Values from experiment

Researchers measured Ta2Si (incongruent) and found that its melting point is 2450 °C.
When Mn (Im-3m, bcc) is measured, the melting point is 1246 °C.
Researchers measured K2S6 (melts with decomposition) and found that its melting point is 196 °C.
When Te (crystalline form) is measured, the melting point is 449.8 °C.
When MnI2 (hexagonal) is measured, the melting point is 638 °C.
Researchers measured Al6Si2O13 (mullite) and found that its melting point is 1830 °C.
Researchers measured HgSb4S8 (livingstonite) and found that its melting point is 453 °C.
Researchers measured CuCl2 and found that its melting point is 620 °C.
Researchers measured H2O2 (solid) and found that its melting point is -0.4 °C.
Researchers measured GaCl2 and found that its melting point is 175 °C.
Researchers measured Rb (Im-3m, bcc) and found that its melting point is 39 °C.
Researchers measured PaCl5 (monoclinic) and found that its melting point is 306 °C.
When CdAg (incongruent) is measured, the melting point is 722 °C.
Researchers measured Bi2S3 (congruent, under own vapour pressure of est. 1-5 atm, may be slightly S-deficient) and found that its melting point is 760 °C.
Researchers measured PbS (Fm-3m, NaCl type, congruent) and found that its melting point is 1115 °C.
When NdB4 (P4/mbm, ThB4 type, incongruent) is measured, the melting point is 2350 °C.
When NbO (approximate) is measured, the melting point is 1930 °C.
Researchers measured K2Ta4O11 (incongruent) and found that its melting point is 1520 °C.
When K2CO3 is measured, the melting point is 881 °C.
When Rb2O2 is measured, the melting point is 573 °C.
When Ga2Te3 is measured, the melting point is 793 °C.
When OsO4 is measured, the melting point is 39.5 °C.
When InAs is measured, the melting point is 943 °C.
Researchers measured HgI2 (approximate value) and found that its melting point is 260 °C.
Researchers measured ZrSi2 and found that its melting point is 1604 °C.
When CaI2 (hexagonal) is measured, the melting point is 784 °C.
When U3Bi4 (incongruent, peritectic decomposition) is measured, the melting point is 1150 °C.
Researchers measured CaMn4Si5O15 (rhodonite) and found that its melting point is 1200 °C.
When MnO (NaCl type) is measured, the melting point is 1842 °C.
When Pt0.95Au0.05 is measured, the melting point is 1660 °C.
Researchers measured In10Pb5.5Fe1.5S22 (monoclinic, congruent) and found that its melting point is 825 °C.
When U (γ, bcc) is measured, the melting point is 1132 °C.